[measured] NiCl2 (R-3m, trigonal): magnetic order = antiferromagnetic
[measured] Ce (β): magnetic order = antiferromagnetic
[measured] Zn0.96Co0.04O (insulating, 4 at.% Co-doped ZnO): magnetic order = ferromagnetic
[measured] HoRh4B4 (along c): magnetic order = ferromagnetic
[measured] NaFeF3 (G-type): magnetic order = antiferromagnetic
[measured] Ba2NaOsO6: magnetic order = ferromagnetic
[measured] CoAl2O4 (Fd-3m, spinel, collinear; sample dependent): magnetic order = antiferromagnetic
[measured] NiPS3 (bulk): magnetic order = antiferromagnetic
[measured] NiSnF6(H2O)6 (R-3): magnetic order = ferromagnetic
[measured] Pb2Sr2Tb0.5Ca0.5Cu3O8 (Tb ordering, coexists with superconductivity): magnetic order = antiferromagnetic
[measured] TlCr5Te7.8: magnetic order = ferromagnetic
[measured] FeCo (bcc): magnetic order = ferromagnetic
[measured] Mn3Si (Fm-3m, DO3 type, incommensurate spin density wave): magnetic order = antiferromagnetic
[measured] Eu2Pb (Pnma, PbCl2 type): magnetic order = antiferromagnetic
[measured] Fe2Cr0.97Mn0.03Al (B2 type, disordered): magnetic order = ferromagnetic
[measured] Fe0.875S (pyrrhotite, NiAs type): magnetic order = ferrimagnetic
[measured] CeRhGe (Pnma, TiNiSi type, noncollinear): magnetic order = antiferromagnetic
[measured] Mn (at low temperatures): magnetic order = antiferromagnetic
[measured] MnBi: magnetic order = ferromagnetic
[measured] CrN (orthorhombic): magnetic order = antiferromagnetic
[measured] Fe0.35NbS2 (P6322, zigzag phase): magnetic order = antiferromagnetic
[measured] GdAs (cubic): magnetic order = antiferromagnetic
[measured] BiCu3Cr4O12 (A-site-ordered perovskite): magnetic order = ferrimagnetic
[measured] CoF3 (R-3c, VF3 type): magnetic order = antiferromagnetic